{"formula": "Si (n-type Si, approximate value, with ErSi2)", "source": "lab-measured", "Schottky barrier for electrons [eV]": 0.39}
{"formula": "Ge (n-type; average where reported values spread, with In, 300 K)", "source": "lab-measured", "Schottky barrier for electrons [eV]": 0.64}
{"formula": "Ta2O5 (film, thin WO2.9 interlayer, with W)", "source": "lab-measured", "Schottky barrier for electrons [eV]": 1}
{"formula": "Si (n-type Si, with Pd)", "source": "lab-measured", "Schottky barrier for electrons [eV]": 0.71}
{"formula": "Si (n-type Si, polycrystalline metal, (111) and (100) faces, with Co)", "source": "lab-measured", "Schottky barrier for electrons [eV]": 0.68}
{"formula": "KBr (evaporated Ag contact, photoelectric threshold and Fowler analysis, with Ag)", "source": "lab-measured", "Schottky barrier for electrons [eV]": 4.3}
{"formula": "ZnO ((0001) face, O-terminated, n-type, with Au)", "source": "lab-measured", "Schottky barrier for electrons [eV]": 1.2}
{"formula": "GaAs ((100) face, n-type, CE surface, with Ag, 300 K)", "source": "lab-measured", "Schottky barrier for electrons [eV]": 0.82}